{"formula": "Ca2.8Fe0.7Al1.3Si3O12 (Ia-3d, garnet, octahedral Fe3+, for Fe, 298 K)", "source": "measured", "quadrupole splitting [mm/s]": 0.58}
{"formula": "Fe9O3(Si6O17)(OH)5 (P21/c, deerite, Fe3+, middle doublet; natural sample, minor Mg, Al, for Fe, 77 K)", "source": "measured", "quadrupole splitting [mm/s]": 0.8}
{"formula": "Fe2SiO4 (Fd-3m, γ, spinel, minor Fe3+; quenched from 8 GPa, for Fe, 298 K)", "source": "measured", "quadrupole splitting [mm/s]": 0.37}
{"formula": "Zr0.30Cu0.625Fe0.075 (amorphous, for Fe)", "source": "measured", "quadrupole splitting [mm/s]": 0.465}
{"formula": "FeOOH (γ, for Fe, 300 K)", "source": "measured", "quadrupole splitting [mm/s]": 0.594}
{"formula": "Ni0.97Fe0.03Te2 (P-3m1, powder, CdI2 type, for Fe, 293 K)", "source": "measured", "quadrupole splitting [mm/s]": 0.31}
{"formula": "Ru(NH3)5N2Cl2 (for Ru)", "source": "measured", "quadrupole splitting [mm/s]": 0.22}
{"formula": "K4Ru(CN)5(NO2) (for Ru, 4.2 K)", "source": "measured", "quadrupole splitting [mm/s]": 0.28}
{"formula": "La13.5Fe44.5B42 (for Fe, 4.2 K)", "source": "measured", "quadrupole splitting [mm/s]": 0.6}
{"formula": "Fe0.5Mn0.5TiO3 (ilmenite, (1/2)e2qQ, asymmetry parameter 0.2, used to calculate spectrum lines, for Fe, 4.2 K)", "source": "measured", "quadrupole splitting [mm/s]": 1.5}
{"formula": "Fe(H2O)6SiF6 (for Fe, 29 K)", "source": "measured", "quadrupole splitting [mm/s]": 3.612}
{"formula": "SmFeO3 (Pnma, powder, orthorhombic perovskite, magnetically ordered state, from sextet, for Fe, 77 K)", "source": "measured", "quadrupole splitting [mm/s]": 0.034}
{"formula": "FeSO4(H2O)7 (for Fe, 166 K)", "source": "measured", "quadrupole splitting [mm/s]": 3.47}
{"formula": "BaFeO4 (for Fe, 298 K)", "source": "measured", "quadrupole splitting [mm/s]": 0.16}
{"formula": "Fe3(PO4)2(OH)2(H2O)6 (ferrostrunzite, Fe3+, Fe(1) site, for Fe, 50 K)", "source": "measured", "quadrupole splitting [mm/s]": 0.85}
{"formula": "La0.75Ca0.25Mn0.955Fe0.045O3 (main doublet, not grain-boundary Fe, for Fe, 300 K)", "source": "measured", "quadrupole splitting [mm/s]": 0.12}